Researchers measured Sr0.75Ba0.25Nb2O6 (tungsten bronze, at 15 MHz, along c, 298 K) and found that its static permittivity is 3400.
Researchers measured ZnO (P63mc, zincite, clamped, in the basal plane) and found that its static permittivity is 8.33.
Researchers measured GaAs (F-43m, zincblende) and found that its static permittivity is 12.83.
Researchers measured GaP (low frequency) and found that its static permittivity is 11.
When LiTaO3 (constant stress, along a) is measured, the static permittivity is 53.
When LiCl (Fm-3m, NaCl type) is measured, the static permittivity is 11.95.
Researchers measured Sb2S3 (Pnma, orthorhombic, in the basal plane) and found that its static permittivity is 15.
When PbCd0.25Mn0.25Nb0.5O3 (ceramic, perovskite, approximate value, 265 K) is measured, the static permittivity is 140.